For EuCdGeSe₄, the band gap is 2.25 eV. CsCdTmTe₃ is a semiconductor. Its band gap is 2.01 eV.